Experimental results

Al2O3 (microhardness) by measurement -> Vickers hardness 3100 kgf/mm²
Ti (Ca-CaCl2 deoxidised, about 16 ppm O, 298 K) by measurement -> Vickers hardness 85 kgf/mm²
Nd (P63/mmc, α, as cast, 298 K) by measurement -> Vickers hardness 35 kgf/mm²
ZrO2 (ceramic, tough zirconia ceramic) by measurement -> Vickers hardness 1400 kgf/mm²
Mo0.898Re0.102 (186 K) by measurement -> Vickers hardness 249 kgf/mm²
Ir (99.93% Ir, vacuum annealed 1.5 h at 2000 C, 1273 K) by measurement -> Vickers hardness 97 kgf/mm²
Mo (Im-3m, bcc, 100 g load) by measurement -> Vickers hardness 190 kgf/mm²
Mo (99.97% pure) by measurement -> Vickers hardness 160 kgf/mm²
C (Fd-3m, diamond) by measurement -> Vickers hardness 10600 kgf/mm²
MoSi2 (ceramic, 94.9% dense) by measurement -> Vickers hardness 820 kgf/mm²
Ir0.1Pt0.9 (annealed) by measurement -> Vickers hardness 120 kgf/mm²
Zr (annealed, approximate guide value) by measurement -> Vickers hardness 65 kgf/mm²